Ba2Ca3Cu4O10 (I4/mmm) was studied experimentally, and its unit cell equals a = 3.85 Å.

CsZnNdTe3 (orthorhombic, 153 K) was studied experimentally, and its unit cell equals a = 4.47 Å, b = 16.66 Å, c = 11.87 Å.

Ca2SiO4 (powder, α'H, stabilised with 5 mol% Ca3(PO4)2) was studied experimentally, and its unit cell equals a = 6.77 Å, b = 5.52 Å, c = 9.3 Å.

TiO2 (TiO2-II, 298 K) was studied experimentally, and its unit cell equals a = 4.53 Å.

ZrSiS (tetragonal) was studied experimentally, and its unit cell equals a = 3.54 Å.

Bi6Te7 (P-3m1) was studied experimentally, and its unit cell equals a = 4.42 Å, c = 78.2 Å.

PbS (cubic, 299 K) was studied experimentally, and its unit cell equals a = 5.94 Å.

As measured, Ca2V2O7(H2O)2 is found to have a unit cell of a = 8.13 Å, b = 8.2 Å, c = 6.87 Å.

Li3N (α) was studied experimentally, and its unit cell equals a = 3.65 Å, c = 3.88 Å.

Nd2Te5 (Nd2Te5 type) was studied experimentally, and its unit cell equals b = 44.1 Å.

As measured, CuFe2(AsO4)2(OH)2(H2O)4 (arthurite) is found to have a unit cell of a = 10.19 Å, b = 9.65 Å, c = 5.6 Å.

U(UO2)(PO4)2 (powder, triclinic) was studied experimentally, and its unit cell equals a = 8.82 Å, b = 9.22 Å, c = 5.48 Å.

Ce (cF4, low-temperature phase, below 95 K) was studied experimentally, and its unit cell equals a = 4.85 Å.

Ni(NH3)6(BF4)2 (J1_1 type) was studied experimentally, and its unit cell equals a = 11.29 Å.

As measured, Ca2Al2FeSi3O12(OH) (epidote) is found to have a unit cell of a = 8.9 Å, b = 5.63 Å, c = 10.2 Å.

Y2(SO4)3 (R-3, powder, β, rhombohedral) was studied experimentally, and its unit cell equals a = 9.19 Å, c = 22.87 Å.

As measured, Mg2SiO4 (powder, β (orthorhombic, Ibmm)) is found to have a unit cell of a = 8.25 Å, b = 11.45 Å, c = 5.71 Å.

As measured, Nb0.4Re0.6 (I-43m, A12) is found to have a unit cell of a = 9.78 Å.

RhF5 was studied experimentally, and its unit cell equals a = 12.34 Å, b = 9.92 Å, c = 5.52 Å.

As measured, LaCl3(H2O)7 (pseudomonoclinic A-centred cell, Z=4, 298 K) is found to have a unit cell of c = 12.4 Å.

Al2SiO4F2 (topaz, natural mineral, some OH replacing F) was studied experimentally, and its unit cell equals a = 8.39 Å, b = 8.79 Å, c = 4.65 Å.

Ba2PCl (R-3m, anti-α-NaFeO2 type) was studied experimentally, and its unit cell equals a = 4.63 Å, c = 22.71 Å.

Ca(In0.5Nb0.5)O3 (monoclinic) was studied experimentally, and its unit cell equals a = 3.97 Å, b = 3.95 Å, c = 3.97 Å.

As measured, HgI2 (P42/nmc) is found to have a unit cell of a = 4.37 Å, c = 12.44 Å.

Ho (P63/mmc, hcp (A3)) was studied experimentally, and its unit cell equals a = 3.56 Å, c = 5.63 Å.

Ba3PaO5.5 (ordered perovskite, anion vacancies) was studied experimentally, and its unit cell equals a = 8.93 Å.

As measured, OsTe2 (Pa-3, pyrite type (C2)) is found to have a unit cell of a = 6.4 Å.

As measured, CeOSO4(H2O) is found to have a unit cell of a = 11.98 Å, b = 8.27 Å, c = 4.33 Å.

Sr2SiO4 (α'-Sr2SiO4) was studied experimentally, and its unit cell equals a = 7.07 Å, b = 5.66 Å, c = 9.73 Å.

As measured, HfF4 (powder, monoclinic, cell setting with monoclinic angle 94.5 deg) is found to have a unit cell of a = 9.45 Å, b = 9.84 Å, c = 7.62 Å.

Ba19In8N7 (cubic) was studied experimentally, and its unit cell equals a = 16.74 Å.

Ca8.83Sr1.17(PO4)6F2 (P63/m, apatite) was studied experimentally, and its unit cell equals a = 9.42 Å, c = 6.92 Å.